As measured, Si (2p, for Si) is found to have a core-level binding energy of 99.44 eV.
As measured, LaCoO3 (O 1s, unreduced oxide, lattice oxygen, for O) is found to have a core-level binding energy of 529.7 eV.
I (3p1/2, from valence band top, for I) was studied experimentally, and its core-level binding energy equals 931 eV.
Y (2p1/2, for Y) was studied experimentally, and its core-level binding energy equals 2155 eV.
As measured, Pd0.7Ag0.3 (3p1/2, for Pd) is found to have a core-level binding energy of 559.7 eV.
ZnO (P63mc, film, wurtzite, O 1s, lattice oxide component, for O) was studied experimentally, and its core-level binding energy equals 530.2 eV.
Si3N4 (Si 2p, for Si) was studied experimentally, and its core-level binding energy equals 101.6 eV.
BiOCl (4f7/2, for Bi) was studied experimentally, and its core-level binding energy equals 160.1 eV.
K8CeMo12O42 (4d, C 1s = 285 eV, for Ce) was studied experimentally, and its core-level binding energy equals 112.1 eV.
As measured, As (3d, for As) is found to have a core-level binding energy of 41.6 eV.
As measured, Sb2Te3 (film, Sb 3d, lower-energy peak of doublet, Te/Sb2Te3 film, for Sb) is found to have a core-level binding energy of 528.8 eV.
K2Cr2O7 (2p3/2, for Cr) was studied experimentally, and its core-level binding energy equals 580.1 eV.
Tm (4d3/2, for Tm) was studied experimentally, and its core-level binding energy equals 175.5 eV.
As measured, TeO3 (4d, for Te) is found to have a core-level binding energy of 44.6 eV.
As measured, CrO3 (2p3/2, for Cr) is found to have a core-level binding energy of 580.1 eV.
La2O3 (3d5/2, for La) was studied experimentally, and its core-level binding energy equals 834.8 eV.
As measured, In (3d3/2, for In) is found to have a core-level binding energy of 451 eV.
Au (4f line, metallic Au0, for Au) was studied experimentally, and its core-level binding energy equals 84 eV.
As measured, (NH4)3VS4 (2p3/2, for V) is found to have a core-level binding energy of 514.1 eV.
As measured, Al (2p3/2, for Al) is found to have a core-level binding energy of 73 eV.
Fe2O3 (2p3/2, for Fe) was studied experimentally, and its core-level binding energy equals 710.9 eV.
CuSO4 (2p3/2, for Cu, 300 K) was studied experimentally, and its core-level binding energy equals 935.3 eV.
TiO2 (anatase, 2p1/2, charge referenced to Ti 2p3/2 at 458.8 eV, for Ti) was studied experimentally, and its core-level binding energy equals 464.5 eV.
As measured, MgO (Mg 1s, oxide on sputtered surface of sintered Ti75Mg25 alloy, for Mg) is found to have a core-level binding energy of 1304.5 eV.